| compound | refractive index, experimental |
|---|---|
| CaO (at 589 nm, cubic, 298 K) | 1.838 |
| RbTiOPO4 (middle principal value) | 1.773 |
| Al2O3 (R-3c, at 550 nm, α, corundum (ruby), ruby, about 0.05% Cr2O3, along c) | 1.7677 |
| BaB2O4 (R3c, at 1064 nm, β, along c, 298 K) | 1.542 |
| Ca2B4O4(OH)7Cl(H2O)7 (C2/c, at 589 nm, hydrochlorborite, least principal value) | 1.499 |
| Na6Mg(SO4)4 (at 589 nm, vanthoffite, least principal value) | 1.4855 |
| Na2H2P2O7(H2O)6 (at 589 nm, least principal value) | 1.456 |
| SiO2 (amorphous, at 361 nm, 298 K) | 1.475 |
| PbS (at 885.6 nm) | 4.5 |
| ZnS (at 4000 nm) | 2.25 |
| Bi2Te4O11 (P21, at 589 nm, chekhovichite, middle principal value) | 2.5 |
| CoSO4(H2O)7 (P21/c, at 589 nm, bieberite, synthetic, middle principal value) | 1.482 |
| Na2Cr2O7(H2O)2 (at 589 nm, monoclinic, middle principal value) | 1.699 |
| Na2HAsO4(H2O)7 (at 535 nm, Tl light, middle principal value) | 1.4689 |
| Al6O7(SiO3)2 (at 589 nm, least principal value) | 1.642 |
| SiO2 (at 589 nm, quartz (amethyst), mean of the principal indices) | 1.55 |
| Mg3Si2O5(OH)4 (at 589 nm, antigorite, single listed value) | 1.55 |
| KAlSi3O8 (at 589 nm, adularia, natural, 92.8 mol% Or, 6.6% Ab, greatest principal value) | 1.525 |
| CrPO4(H2O)6 (at 589 nm, triclinic, middle principal value) | 1.591 |
| CdS (at 530 nm, hexagonal, in the basal plane) | 2.649 |
| NaBa3Mn4Si6O19(OH)3 (Pnma, at 578 nm, strakhovite, least principal value) | 1.767 |
| NaAl3(PO4)2(OH)4 (P21/c, at 589 nm, brazilianite, Brazil sample, greatest principal value) | 1.621 |
| CaHBO3 (at 589 nm, sibirskite, middle principal value) | 1.643 |
| CdTe (polycrystal, at 3000 nm, 298 K) | 2.7026 |